Measured properties

According to lab measurements, Na3Fe(SO4)3(H2O)3 (ferrinatrite) has a density of 2.55 g/cm³.

In the laboratory, RhBiS (P213, pyrite-type derivative, 298 K) shows a density of 9.88 g/cm³.

According to lab measurements, Fe0.406Ni0.594 has a density of 8.362 g/cm³.

According to lab measurements, NiO (Fm-3m, bunsenite) has a density of 6.806 g/cm³.

In the laboratory, LiI (Eu-doped) shows a density of 4.08 g/cm³.

According to lab measurements, Rb (initial density of shock samples) has a density of 1.53 g/cm³.

In the laboratory, CuO (C2/c, tenorite, synthetic) shows a density of 6.45 g/cm³.

According to lab measurements, Na3AlF6 (cryolite, mineral specific gravity) has a density of 2.98 g/cm³.

According to lab measurements, Pr3Ga5SiO14 (P321, Ca3Ga2Ge4O14 type, calculated from X-ray cell) has a density of 5.9047 g/cm³.

According to lab measurements, ZrN (293 K) has a density of 7.3 g/cm³.

According to lab measurements, RbH2AsO4 has a density of 3.28 g/cm³.

In the laboratory, MgAl2O4 (Fd-3m, spinel, natural mineral, specific gravity) shows a density of 3.55 g/cm³.